Reported measurements

Researchers measured Si (for P) and found that its activation energy of diffusion is 3.88 eV.
When Cu (substitutional impurity, for Ag) is measured, the activation energy of diffusion is 2 eV.
Researchers measured AgBr (dilute solution, for Cd, 465 to 573 K) and found that its activation energy of diffusion is 0.948 eV.
Researchers measured Cu (tracer, for Au, 1023 to 1273 K) and found that its activation energy of diffusion is 1.9471 eV.
Researchers measured SiO2 (amorphous, molecular diffusion of dissolved O2, for O) and found that its activation energy of diffusion is 1.1708 eV.
When PbS (stoichiometric, for Pb, 773 to 1073 K) is measured, the activation energy of diffusion is 1.5 eV.
Researchers measured Hf (β, for C) and found that its activation energy of diffusion is 1.7346 eV.